By experiment, one obtains for CaP4O11 a melting point of 800 °C.
Measurements on V2O3 yield a melting point of 1970 °C.
By experiment, one obtains for PbTiO3 (approximate) a melting point of 1290 °C.
By experiment, one obtains for S (monoclinic, ideal value) a melting point of 119.3 °C.
By experiment, one obtains for TlI a melting point of 441.7 °C.
By experiment, one obtains for Xe(OSeF5)2 a melting point of 69 °C.
By experiment, one obtains for LiAlSi4O10 (petalite) a melting point of 1350 °C.
By experiment, one obtains for Tb a melting point of 1357 °C.